When C (P63/mmc, graphite, from 2d spacing of (0002)) is measured, the unit cell is c = 6.708 Å.

Researchers measured (NpO2)(NO3)2(H2O)6 and found that its unit cell is a = 13.21 Å, b = 7.99 Å, c = 11.29 Å.

Researchers measured Zr3Yb4O12 (R-3, low-temperature form, rhombohedral, hexagonal axes, partly ordered cations) and found that its unit cell is a = 9.65 Å, c = 9.02 Å.

Researchers measured SnI2 and found that its unit cell is a = 14.29 Å, b = 4.53 Å.

When Nb0.9Cr0.1 (Nb-rich solubility limit) is measured, the unit cell is a = 3.248 Å.

Researchers measured Ag6Al6Si6O24 (sodalite, anhydrous, 623 K) and found that its unit cell is a = 9.142 Å.

Researchers measured CdS (P63mc, greenockite (wurtzite type)) and found that its unit cell is a = 4.142 Å, c = 6.724 Å.

When Zn0.6Cu0.4Cr0.5Fe1.5O4 (Fd-3m, powder, cubic spinel) is measured, the unit cell is a = 8.385 Å.

When Fe2TiO5 (pseudobrookite) is measured, the unit cell is a = 9.79 Å, b = 9.93 Å, c = 3.72 Å.

When CoCr2O4 (Fd-3m, powder, spinel, formed by hydrogen reduction of Co-rich spinel) is measured, the unit cell is a = 8.33 Å.

Researchers measured Ti2Cd (tetragonal C11 type) and found that its unit cell is a = 2.865 Å, c = 13.42 Å.

When P (black, orthorhombic) is measured, the unit cell is a = 3.317 Å, b = 4.389 Å, c = 10.52 Å.

When Li2C2 (orthorhombic) is measured, the unit cell is a = 3.655 Å, b = 5.44 Å, c = 4.83 Å.

When Nd2S3 (α) is measured, the unit cell is b = 15.519 Å.

When NaPuF4 (β1-Na2ThF6 type) is measured, the unit cell is a = 6.13 Å, c = 3.75 Å.

When Al45Cr7 (monoclinic) is measured, the unit cell is a = 25.256 Å.

Researchers measured Ti4AlN3 and found that its unit cell is a = 2.99 Å, c = 23.37 Å.

Researchers measured VC and found that its unit cell is a = 4.14 Å.

Researchers measured K2LiBO3 and found that its unit cell is a = 8.761 Å, b = 6.081 Å, c = 7.354 Å.

When Ti2AlN (H phase) is measured, the unit cell is a = 2.991 Å, c = 13.619 Å.

Researchers measured ErCl3 (AlCl3 type, 298 K) and found that its unit cell is a = 6.8 Å, b = 11.79 Å, c = 6.39 Å.

When NiP (NiP type, annealed at 880 C, multiphase sample) is measured, the unit cell is a = 6.052 Å.

Researchers measured LiF (from 2d of (200)) and found that its unit cell is a = 4.028 Å.

When LiVO2 (R-3m, α-NaFeO2 type) is measured, the unit cell is a = 2.84 Å, c = 14.7 Å.